Laboratory data

By experiment, one obtains for La1.85Sr0.15CuO4 a superconducting temperature of 33 K.